Values from experiment

| formula | thermal conductivity [W/(m K)], measured |
|---|---|
| Si3N4 (ceramic, β, high-pressure hot-pressed without sintering additive, 298 K) | 30 |
| Al2O3 (smoothed by polynomial fit in temperature, 1000 K) | 9.682 |